Measured properties

composition, source, birefringence
"Tl2Co(SeO4)2(H2O)6 (at 589 nm, monoclinic Tutton's salt)", experimental, 0.015
"NaAlSiO4 (at 589 nm, carnegieite)", experimental, 0.005
"LiAlSi2O6 (at 589 nm, spodumene, chromium-bearing variety hiddenite, approximate mean)", experimental, 0.018
Ca2Mg5Si8O22(OH)2 (tremolite), experimental, 0.027